Reported measurements

- Na2MoO4: melting point (measured) 960.15 K
- ZnSnAs2 (F-43m, sphalerite, high-temperature form): melting point (measured) 1050 K
- WC (approximate): melting point (measured) 3044 K
- Ho2O3: melting point (measured) 2669 K
- HCl (solid): melting point (measured) 159 K
- CoAl: melting point (measured) 1918 K
- Fe2SiO4 (fayalite): melting point (measured) 1490 K
- Ti (polycrystal, commercially pure, annealed sheet): melting point (measured) 1957 K
- SeCl4 (above the listed boiling point): melting point (measured) 578.15 K
- ZrO2: melting point (measured) 3037 K
- FeBr2: melting point (measured) 955 K
- Al2O3 (R-3c, sapphire): melting point (measured) 2300 K